Ag0.56Au0.44 (for Ag) by measurement -> activation energy of diffusion 1.88 eV
Ge (Fd-3m, diamond, for Ge) by measurement -> activation energy of diffusion 3 eV
Cu (mono-vacancy contribution, from analysis of several experimental data sets, for Cu) by measurement -> activation energy of diffusion 2.05 eV
SiO2 (quartz, for Na, along c, 573 to 773 K) by measurement -> activation energy of diffusion 1.0407 eV